In the laboratory, C60 (sc, orientationally ordered, 152 K) shows a bulk modulus of 10 GPa.
In the laboratory, W (Im-3m, bcc) shows a bulk modulus of 338 GPa.
In the laboratory, MgO (Fm-3m, powder, periclase, isothermal) shows a bulk modulus of 156 GPa.
In the laboratory, CdO (Fm-3m, monteponite, isothermal) shows a bulk modulus of 148 GPa.